Task: give the experimental result for PrPO4 (monoclinic).
Answer: unit cell a = 6.76 Å, b = 6.95 Å, c = 6.41 Å

Task: give the experimental result for Mn (cubic, intermediate-temperature allotrope).
Answer: unit cell a = 6.32 Å